Values from experiment

composition	density (experimental) [g/cm³]
ZnSe	5.2
Pt (polycrystal, 99.999% pure wire)	21
Ca2Mg(PO4)2(H2O)2 (P-1, collinsite, measured specific gravity, may contain some Fe)	3
Nd2CuO4 (I4/mmm, tetragonal)	7.3
SrClI (Eu2+-doped)	4.1
CaMg0.5W0.5O3 (perovskite, from unit-cell volume)	5.6
CdSiO3	4.9
BaMnF4 (Cmc21, X-ray density)	4.6
Pd17Se15 (Pm-3m, palladseite, measured specific gravity, synthetic)	8.3
Mg2(CO3)(OH)2(H2O)3 (artinite)	2
Au (approximate, specific gravity relative to water at 39 F)	19
CrBr2	4.4